Reported measurements

GaP (isoelectronic trap, nearest-neighbour NN1 pair, electron binding energy, for N pair) | measured | defect level below the conduction band 120 meV
Si (for Se) | measured | defect level below the conduction band 300 meV
Ga2O3 (film, 1.8e+17 carriers per cm³, β, donor, activation energy falls with doping, for Si) | measured | defect level below the conduction band 31.2 meV
SnO2 (double donor, deeper level, for O vacancy) | measured | defect level below the conduction band 150 meV
Ge (substitutional donor, +/0, for Sb) | measured | defect level below the conduction band 10.3 meV
CdTe (donor, Te site, for I) | measured | defect level below the conduction band 14 meV
Si (donor, ground state, for As) | measured | defect level below the conduction band 54 meV
CdTe (donor, halogen on Te site, electron trap depth, for Br) | measured | defect level below the conduction band 26 meV
ZnO (donor, hydrogen-oxygen vacancy centre, for H) | measured | defect level below the conduction band 47 meV
SiC (6H, donor, for N) | measured | defect level below the conduction band 89 meV
Ge (donor, 1S ground state, lowest valley-orbit level, for As) | measured | defect level below the conduction band 14.17 meV
InAs (donor, for Cr) | measured | defect level below the conduction band 160 meV
SiC (P63mc, film, 6H, donor, hexagonal site, implanted epilayer, for P) | measured | defect level below the conduction band 80 meV
Si (double donor, +/2+, for thermal donor D) | measured | defect level below the conduction band 138.5 meV
AlSb (donor, thermal activation energy, for Se) | measured | defect level below the conduction band 160 meV
GaN (donor, Ga site, for Si) | measured | defect level below the conduction band 30.2 meV